{"formula": "Mn4N (face-centre Mn site, antiparallel to corner Mn, for Mn)", "source": "measured", "ordered moment [μB]": 0.9}
{"formula": "K2FeF5 (for Fe)", "source": "measured", "ordered moment [μB]": 3}
{"formula": "UCu5 (F-43m, AuBe5 type, for U)", "source": "measured", "ordered moment [μB]": 1.55}
{"formula": "Ho (c-axis component, cone helical phase, for Ho, along c)", "source": "measured", "ordered moment [μB]": 1.7}
{"formula": "YBa2Cu3O6 (Cu2 plane site, low temperature, isotropic form factor assumed, for Cu, along [100])", "source": "measured", "ordered moment [μB]": 0.64}
{"formula": "Co2MnSi (Fm-3m, Heusler, for Co)", "source": "measured", "ordered moment [μB]": 0.75}
{"formula": "YFe10V2 (I4/mmm, ThMn12 type, 8i site, for Fe, 4.2 K)", "source": "measured", "ordered moment [μB]": 1.7}
{"formula": "UIrGe (Pnma, TiNiSi type, for U, 1.8 K)", "source": "measured", "ordered moment [μB]": 0.36}
{"formula": "TbFeO3 (Pnma, for Fe, 1.5 K)", "source": "measured", "ordered moment [μB]": 4.8}
{"formula": "LaMnO3 (for Mn)", "source": "measured", "ordered moment [μB]": 3.5}
{"formula": "TbPd2Ge2 (helicoidal magnetic order, for Tb, 1.8 K)", "source": "measured", "ordered moment [μB]": 8.4}
{"formula": "MnSe2 (Pa-3, cubic, for Mn, 4.2 K)", "source": "measured", "ordered moment [μB]": 5}
{"formula": "NdCo4B (P6/mmm, 1a site, for Nd, 2 K)", "source": "measured", "ordered moment [μB]": 2.4}
{"formula": "La1.9Sr0.1CuO4 (average per Cu site, in applied field of 5 T, for Cu)", "source": "measured", "ordered moment [μB]": 0.24}
{"formula": "Y2Fe14B (16k2 site, for Fe)", "source": "measured", "ordered moment [μB]": 2.25}
{"formula": "Mn1.13Pt0.87 (P4/mmm, CuAuI type, for Mn, 298 K)", "source": "measured", "ordered moment [μB]": 3.9}